Values from experiment

Experiments find that LaO0.9F0.1FeAs (9.8e+20 carriers per cm³) has a superconducting temperature of 24 K.

Experiment gives ZrNi2Ga (Fm-3m, polycrystal, L2_1 Heusler, magnetic onset at 2.5 mT) a superconducting temperature of 2.8 K.

Experiments find that Ta0.05Ti0.95 (hexagonal) has a superconducting temperature of 2.9 K.

Experiments find that TmBa2Cu3O7 (ceramic, orthorhombic YBa2Cu3O7 type, zero resistance, oxygen annealed, nominal oxygen content) has a superconducting temperature of 91 K.

Experiments find that C8KHg (stage 2 graphite intercalation compound) has a superconducting temperature of 1.9 K.

Experiment gives SN (polymeric (SN)x) a superconducting temperature of 0.33 K.

Experiment gives Bi2Sr2Ca0.5Y0.5Cu2O8.33 (Bi-2212) a superconducting temperature of 40 K.

Experiment gives Bi2Sr2CaCu2O8 (Bi2212, highest reported, optimised composition and doping, nominal formula) a superconducting temperature of 96 K.

Experiments find that Bi2Sr2CuO6 (film, underdoped, hole doping about 0.06-0.07, broad transition (±5.6 K)) has a superconducting temperature of 8.9 K.

Experiment gives N0.47O0.03Ti0.50 (cubic) a superconducting temperature of 2.9 K.

Experiments find that BSr2Ca3Cu4O11 has a superconducting temperature of 110 K.

Experiment gives Sn (zero field) a superconducting temperature of 3.7 K.

Experiments find that Nb (approximate, rounded value) has a superconducting temperature of 9 K.

Experiment gives ThIr3B2 (hP6 (CaCu5 type)) a superconducting temperature of 2.1 K.

Experiments find that Ti0.92Rh0.08 (cubic) has a superconducting temperature of 3.5 K.

Experiments find that NbS2 has a superconducting temperature of 6.2 K.

Experiment gives Nb3Ge (A15) a superconducting temperature of 23 K.

Experiments find that Pb (film, heavily disordered, vapor quenched onto substrate below 6 K) has a superconducting temperature of 7 K.

Experiments find that Tl2Ba2Ca3Cu4O12 (approximate) has a superconducting temperature of 115 K.

Experiments find that C (Fd-3m, film, diamond, B-doped, 7.3e20 B per cm3, onset, (111)-oriented polycrystalline) has a superconducting temperature of 10 K.

Experiments find that Gd0.9Th0.1OFeAs (approximate Th content) has a superconducting temperature of 55 K.

Experiments find that HgBa2CuO4 (Hg-1201, nominal formula) has a superconducting temperature of 98 K.

Experiments find that Tl2Ba2CuO6 (Tl-2201, overdoped) has a superconducting temperature of 48 K.

Experiments find that Cr (film, ion-beam sputtered film, highest value, not bulk) has a superconducting temperature of 1.5 K.

Experiments find that TlBa2Ca2Cu3O9 (Tl1223) has a superconducting temperature of 107 K.

Experiments find that Zr0.5Lu0.5PSe (P4/nmm, PbFCl type, nominal composition) has a superconducting temperature of 6.9 K.

Experiment gives BaFe2As1.36P0.64 (I4/mmm, ThCr2Si2 type) a superconducting temperature of 31 K.

Experiments find that ZrOsP (P-62m, C22 (Fe2P type)) has a superconducting temperature of 7.4 K.

Experiments find that Ca3Rh4Sn13 has a superconducting temperature of 7.1 K.

Experiments find that V3Si (Pm-3n, polycrystal, A15, Si-poor V3Si, sample contains parasitic second phase) has a superconducting temperature of 17 K.

Experiment gives U (γ) a superconducting temperature of 1.8 K.

Experiments find that LaO0.5F0.5BiS2 (highest reported, at optimum fluorine content) has a superconducting temperature of 11 K.